Laboratory data

By experiment, one obtains for Ba3N2 (298 K) a formation enthalpy of -90 kcal/mol. By experiment, one obtains for Ni3S2 (298 K) a formation enthalpy of -51.6 kcal/mol. By experiment, one obtains for Fe(OH)2 (P-3m1, C6 type, 298 K) a formation enthalpy of -137.2 kcal/mol. Measurements on UO3 (α, orthorhombic, 298 K) yield a formation enthalpy of -291 kcal/mol. By experiment, one obtains for UO2 (298 K) a formation enthalpy of -270.4 kcal/mol. By experiment, one obtains for PuBr3 (298 K) a formation enthalpy of -187.8 kcal/mol. Measurements on Ca3Al2O6 (298 K) yield a formation enthalpy of -857.5 kcal/mol. Measurements on TiCl2 (298 K) yield a formation enthalpy of -122.4 kcal/mol. Measurements on KNO2 (rhombic, 298 K) yield a formation enthalpy of -88.39 kcal/mol. Measurements on K2Al2Si2O8 (298 K) yield a formation enthalpy of -1013.4 kcal/mol. Measurements on MnAs (298 K) yield a formation enthalpy of -13.7 kcal/mol. By experiment, one obtains for SrMoO4 (298 K) a formation enthalpy of -371.3 kcal/mol.